Values from experiment

Experiments find that HgBa2CaCu2O6 (Hg-1212, optimally doped) has a superconducting temperature of 127 K.

Experiment gives CaC6 a superconducting temperature of 11.4 K.

Experiments find that CdMo6S8 (R-3, Chevrel phase) has a superconducting temperature of 1.5 K.

Experiments find that Sn0.9Cu0.1 (amorphous) has a superconducting temperature of 7 K.

Experiments find that PrOs4Sb12 (filled skutterdite) has a superconducting temperature of 1.85 K.

Experiment gives Hg4Na (hexagonal) a superconducting temperature of 3.05 K.

Experiments find that Pt2Si3 (film, approximate value, metastable phase made by ion mixing) has a superconducting temperature of 4.2 K.

Experiment gives FeSe (β) a superconducting temperature of 8.7 K.

Experiment gives YBa2Cu3O7 (film, on (100) SrTiO3) a superconducting temperature of 91 K.

Experiments find that NbN (representative value, depends on fabrication) has a superconducting temperature of 16 K.

Experiments find that Rh3Th7 (D10_2) has a superconducting temperature of 2.15 K.

Experiments find that (Nb0.85V0.15)3Au (Pm-3n, Cr3Si type) has a superconducting temperature of 5.1 K.

Experiments find that MgB2 (P6/mmm, AlB2 type, 10B isotope) has a superconducting temperature of 40.2 K.

Experiment gives Er4Rh6Sn19 (phase II, Er site occupancy x approximately 0) a superconducting temperature of 1.3 K.

Experiments find that PtSb (P63/mmc, B8_1) has a superconducting temperature of 2.1 K.

Experiments find that Sc3CoC4 (onset of resistive drop; zero resistance only near 0.25 K) has a superconducting temperature of 4.5 K.

Experiment gives MoSi0.7 a superconducting temperature of 1.34 K.

Experiments find that Tl has a superconducting temperature of 2.39 K.

Experiment gives V3Si a superconducting temperature of 16.9 K.

Experiments find that La1.85Sr0.15CuO4 (K2NiF4 type) has a superconducting temperature of 40 K.

Experiments find that Bi (amorphous, film, approximate value, film deposited below 10 K) has a superconducting temperature of 6 K.

Experiments find that Tc3W2 (P42/mnm, CrFe type (tP30)) has a superconducting temperature of 7.9 K.

Experiment gives Rb3C60 (onset) a superconducting temperature of 28 K.

Experiment gives Nb3Si (amorphous) a superconducting temperature of 3.9 K.